Values from experiment

composition	density (lab-measured) [g/cm³]
CaSiO3 (P21/c, α, monoclinic S3_3 type)	2.916
Al2SiO5 (sillimanite, mineral, specific gravity)	3.23
CuBaSiTe3 (monoclinic, from X-ray cell)	5.444
SiO2 (quartz, specific gravity, citrine and smoky quartz)	2.65